| compound | transition pressure [GPa], lab-measured |
|---|---|
| BaFe1.95Cr0.05As2 (I4/mmm, ThCr2Si2 type tetragonal, to collapsed tetragonal, 298 K) | 17 |
| Ag3Co(CN)6 (P-31m, polycrystal, trigonal, to monoclinic phase) | 0.2 |
| Ca (to Ca-IV, 300 K) | 124 |
| Tm (volume-collapse transition to low-symmetry high-pressure structure) | 120 |
| SrH2 (PbCl2 type, to Ni2In type) | 10 |
| KNO3 (between modifications II and IV, 293 K) | 0.29 |
| SiO2 (P42/mnm, stishovite, to orthorhombic CaCl2-type structure, reversible, approximate) | 60 |
| NH4HSO4 (between modifications II and III, 401.6 K) | 0.2 |
| Ba (I, to Ba II, 298 K) | 5.6 |
| NH4HSO4 (IV, to V, 451.5 K) | 0.59 |
| Tm (P63/mmc, polycrystal, hcp, to alpha-Sm type) | 17 |
| YSe (Fm-3m, NaCl type, to CsCl type (coordination 6 to 8)) | 36 |